- Mn2O3 (γ, tetragonal defect spinel): unit cell (lab-measured) c = 9.4 Å
- V3Rh5 (ε, orthorhombic): unit cell (lab-measured) b = 9.268 Å
- NaCa2Fe5Al2Si6O22(OH)2 (hastingsite, 298 K): unit cell (lab-measured) a = 9.95 Å, b = 18.24 Å, c = 5.34 Å
- CuAgS (stromeyerite): unit cell (lab-measured) a = 4.06 Å, c = 7.99 Å